compound	effective paramagnetic moment (experimental) [μB]
Os(NH3)5Br3 (for Os, 298 K)	2.1
VTe (for V)	1.7
Yb2Se3 (for Yb, 90 to 293 K)	4.75
NdFe2Al10 (Curie behaviour above 50 K, for Nd)	3.7
GdSb (approximate, for Gd)	7.9
Er (for Er)	9.8
NpOs2 (Fd-3m, cubic Laves phase (MgCu2 type), modified Curie-Weiss fit, bare value before renormalisation, for Np)	2.37
TbB6 (Pm-3m, CaB6 type, for Tb)	9.43
CeC82 (film, endohedral metallofullerene Ce@C82, solvent-free, Curie-Weiss fit above 190 K, for Ce)	3.36
NdOs4As12 (Im-3, filled skutterudite, Curie-Weiss fit above about 60 K, for Nd)	3.66
NpC0.95 (for Np)	3.22
K3MnO4 (for Mn, 298 K)	2.8
Na4Cs6Tl13 (Im-3, per Tl13 cluster (one per formula unit), not per atom)	1.9
SrCrO3 (Pm-3m, cubic perovskite, fit above 150 K, high-pressure synthesised, for Cr)	2.98
DyAlO3 (powder, Curie-Weiss fit from 310 K to about 600 K, for Dy)	10.76
NdNi2As2 (for Nd)	3.52